Values from experiment

Experiments find that Zn(OH)2 (at 589 nm, sweetite, along c) has a refractive index of 1.628.
Experiments find that K2H2P2O6(H2O)3 (at 589 nm, orthorhombic, middle principal value) has a refractive index of 1.4843.
Experiment gives NaCa2Al5Si5O20(H2O)6 (at 589 nm, thomsonite, least principal value) a refractive index of 1.527.
Experiments find that FeWO4 (P2/c, ferberite, in infrared light, greatest principal value) has a refractive index of 2.414.
Experiment gives LiI (Eu-doped) a refractive index of 1.955.
Experiment gives CaMgSi2O6 (diopside, yellow light, greatest principal value) a refractive index of 1.7026.
Experiment gives K0.95Li0.05Ta0.22Nb0.78O3 (at 633 nm, tetragonal perovskite, poled along [001], along c, 298 K) a refractive index of 2.256.
Experiments find that Ge (Fd-3m, at 826.6 nm, diamond) has a refractive index of 4.653.